Measured properties

## Sm
Measured results
heat capacity: 6.95 cal/(mol K)

## VN (298.15 K)
Measured results
heat capacity: 9.08 cal/(mol K)